Laboratory data

Experiment gives EuO (bulk) a Curie temperature of 69 K.

Experiments find that CeFe10V2 (I4/mmm, ThMn12 type) has a Curie temperature of 440 K.

Experiment gives La0.835Sr0.165MnO3 a Curie temperature of 260 K.

Experiments find that Fe3O4 (spinel) has a Curie temperature of 850 K.